{"formula": "BaRuO3 (BaRuO3-I, to BaRuO3-II, with heating)", "source": "experimental", "transition pressure [kbar]": 15}
{"formula": "I (base-centered orthorhombic (molecular), to body-centered orthorhombic monatomic phase)", "source": "experimental", "transition pressure [kbar]": 210}
{"formula": "CuI (rhombohedral, to tetragonal, approximate)", "source": "experimental", "transition pressure [kbar]": 40}
{"formula": "Tb (P63/mmc, hcp, to Sm-type structure)", "source": "experimental", "transition pressure [kbar]": 35}
{"formula": "CrS (semiconducting to metallic phase, 298 K)", "source": "experimental", "transition pressure [kbar]": 24}
{"formula": "CaCO3 (R-3c, calcite, to aragonite, 673 K)", "source": "experimental", "transition pressure [kbar]": 8}
{"formula": "InSb (F-43m, zincblende, to orthorhombic Pmm2, on increasing pressure, 293 K)", "source": "experimental", "transition pressure [kbar]": 25.5}
{"formula": "Fe (Im-3m, α (bcc), to hexagonal ε-Fe, under shock compression)", "source": "experimental", "transition pressure [kbar]": 132}
{"formula": "Tl (ϵ, to high-pressure form, presumed fcc (α), 298 K)", "source": "experimental", "transition pressure [kbar]": 36.7}
{"formula": "Ce (isostructural electronic volume collapse)", "source": "experimental", "transition pressure [kbar]": 7.6}
{"formula": "Cs (approximate, second phase change on compression)", "source": "experimental", "transition pressure [kbar]": 42}
{"formula": "CaF2 (Fm-3m, fluorite, to alpha-PbCl2 structure)", "source": "experimental", "transition pressure [kbar]": 80}
{"formula": "InSb (to orthorhombic InSb III, approximate)", "source": "experimental", "transition pressure [kbar]": 30}
{"formula": "GaAs (F-43m, zincblende, to high-pressure phase, on increasing pressure, 298 K)", "source": "experimental", "transition pressure [kbar]": 170}
{"formula": "CuI (F-43m, zincblende, to rhombohedral, approximate)", "source": "experimental", "transition pressure [kbar]": 14.5}
{"formula": "Yb4Bi3 (I-43d, polycrystal, anti-Th3P4 type, to tentative deficiency NaCl-type structure, sluggish, approximate, 298 K)", "source": "experimental", "transition pressure [kbar]": 120}
{"formula": "Cu2HgI4 (I-42m, β, to γ phase, approximate, 298 K)", "source": "experimental", "transition pressure [kbar]": 26}
{"formula": "GaP (F-43m, zincblende, to beta-tin structure, beginning of transition)", "source": "experimental", "transition pressure [kbar]": 215}
{"formula": "InSb (F-43m, zincblende, to white-tin structure)", "source": "experimental", "transition pressure [kbar]": 22}
{"formula": "SiO2 (β quartz, to α quartz, 1088 K)", "source": "experimental", "transition pressure [kbar]": 10}
{"formula": "Fe (α, approximate, under shock loading; to high-pressure phase reported as γ)", "source": "experimental", "transition pressure [kbar]": 150}
{"formula": "Cu2HgI4 (γ, to δ phase, 298 K)", "source": "experimental", "transition pressure [kbar]": 36}
{"formula": "S (to low-resistivity phase, shock-heated, 1500 K)", "source": "experimental", "transition pressure [kbar]": 230}
{"formula": "CoF2 (distorted fluorite, cubic, to hexagonal modified NiAs type; approximate, 298 K)", "source": "experimental", "transition pressure [kbar]": 300}